Reported measurements

composition & method & density [g/cm³] \\
\hline
Mn2P2O7 (monoclinic, 298 K) & experiment & 3.71 \\
Nd2Se3 (cubic) & experiment & 6.67 \\
AgCl & experiment & 5.5 \\
Pb5(AsO3)3Cl (finnemanite, given as specific gravity) & experiment & 7.27 \\
Pb5Sb8S17 (plagionite, calculated from X-ray cell) & experiment & 5.55 \\
Po (given as specific gravity) & experiment & 9.32 \\
Ca5As3 (P63/mcm, Mn5Si3 type) & experiment & 3.42 \\
Pb3As4S9 (rathite, natural mineral, specific gravity) & experiment & 5.32 \\
Mg3(PO4)2 (farringtonite, calculated from unit cell) & experiment & 2.76 \\
CdGd2Se4 (I-43d, Th3P4 type) & experiment & 7.1 \\
Mo (bcc, 298 K) & experiment & 10.23 \\
Mg0.8Fe0.2SiO3 (bronzite) & experiment & 3.354 \\
PbO2 (Pbcn, α (columbite)) & experiment & 9.8 \\
P (red, from specific gravity, 293 K) & experiment & 2.2 \\
Ag2Se (high-naumannite, cubic, X-ray density, 443 K) & experiment & 7.862 \\
Sb (specific gravity, water at 0 C = 1) & experiment & 6.72 \\
FeCr2S4 (Fd-3m, daubreelite, spinel) & experiment & 3.81 \\
Yb (Fm-3m, fcc, 293 K) & experiment & 6.97 \\
Al4(PO4)3(OH)3 (C2/c, trolleite) & experiment & 3.09 \\
Si3N4 (ceramic, hot-isostatic pressed, commercial grade) & experiment & 3.18 \\
ZrSi2 (orthorhombic) & experiment & 4.87 \\
SiO2 (coesite (monoclinic), 293 K) & experiment & 2.92 \\
Fe3Al & experiment & 6.7 \\
Na3RbHg2Ge2S8 (orthorhombic, calculated from X-ray cell) & experiment & 4.073 \\
TiO2 (P42/mnm, rutile) & experiment & 4.259 \\
Mn7Si3O12(OH)2 (leucophoenicite) & experiment & 3.85 \\
La2CaB10O19 (calculated from X-ray cell) & experiment & 3.665 \\
AlB12 (ceramic) & experiment & 2.58 \\
Au (initial density of shock-wave samples) & experiment & 19.263 \\
LaRe2Si2 (Imma, X-ray density) & experiment & 10.42 \\
PbCrO4 (crocoite, mineral, from specific gravity) & experiment & 6 \\
Ag2WO4 (Pnn2, high-temperature) & experiment & 7.88 \\